Measured properties

Experiments find that CoSO4 (Cmcm, CrVO4 type, for Co) has an ordered moment of 3.3 μB.
Experiment gives LaCrO3 (Pnma, for Cr, 4.2 K) an ordered moment of 2.5 μB.
Experiment gives Er6Mn23 (Fm-3m, powder, Th6Mn23 type, noncollinear model, for Er, 4.2 K) an ordered moment of 7.5 μB.
Experiment gives DyFeAl (P63/mmc, MgZn2 type, 2a site, antiparallel to Dy, for Fe) an ordered moment of 0.8 μB.
Experiments find that NiTiO3 (R-3, trigonal, for Ni, 4.2 K) has an ordered moment of 2.2 μB.
Experiments find that PrVO3 (P21/c, monoclinic P21/b, low temperature, for V) has an ordered moment of 1.4 μB.
Experiment gives NdBa2Cu3O6.13 (powder, saturation moment, for Nd) an ordered moment of 0.85 μB.
Experiments find that KNiF3 (perovskite, for Ni) has an ordered moment of 2.2 μB.
Experiment gives UPdIn (P-62m, ZrNiAl type, square-up +-++- structure below 8.5 K, for U) an ordered moment of 1.5 μB.
Experiments find that Mn3Zn0.96N (polycrystal, antiperovskite, M_PTE phase, Mn II site, for Mn, 80 K) has an ordered moment of 1.4 μB.
Experiments find that HoRh2Si2 (for Ho) has an ordered moment of 8.8 μB.
Experiment gives Nd2Co9.8Fe4.2B (f site, for Nd, 293 K) an ordered moment of 0.9 μB.
Experiments find that LaCo12B6 (R-3m, 18h site, conical structure, for Co, 2 K) has an ordered moment of 0.84 μB.
Experiments find that LaCo12B6 (R-3m, 18g site, conical structure, for Co, 2 K) has an ordered moment of 0.55 μB.
Experiments find that DyBa2Cu3O7 (for Dy, along c) has an ordered moment of 7.2 μB.
Experiments find that CsNiCl3 (for Ni) has an ordered moment of 1 μB.